Values from experiment

[measured] Li5Sn2 (R-3m, for Sn-Sn): bond length = 2.88 Å
[measured] CuF2 (equatorial, for Cu-F): bond length = 1.93 Å
[measured] Gd2Cl3 (shortest Gd-Gd distance, shared octahedron edges, for Gd-Gd): bond length = 3.37 Å
[measured] LiFe(WO4)2 (C2/c, shortest of six distances, Li coordinates not refined, for Li-O): bond length = 2.11 Å
[measured] Ge2Sb2Te5 (amorphous, as-deposited and laser-amorphised, for Ge-Te): bond length = 2.61 Å
[measured] Bi2Pb2Te5 (P-3m1, film, Pb2Bi2Se5 type, for Pb-Te): bond length = 3.23 Å
[measured] Pd17Se15 (Pm-3m, shortest of several Pd-Se distances, for Pd-Se): bond length = 2.43 Å
[measured] Y2(Pt(CN)4)3(H2O)21 (intrachain Pt-Pt spacing, for Pt-Pt): bond length = 3.18 Å
[measured] ScPO4 (pretulite, for Sc-O): bond length = 2.153 Å
[measured] ReP4 (orthorhombic, average over the six metal-P bonds, for Re-P): bond length = 2.402 Å
[measured] RuS2 (Pa-3, pyrite type, for Ru-S): bond length = 2.35 Å
[measured] MgPt(CN)4(H2O)7 (intrachain Pt-Pt spacing, for Pt-Pt): bond length = 3.155 Å